As measured, NaCl (at 3000 nm) is found to have a refractive index of 1.52.
As measured, KNO3 (at 405 nm, least principal value) is found to have a refractive index of 1.3384.